[measured] Eu3Ga5O12 (ceramic, at 14.6 GHz): static permittivity = 12.48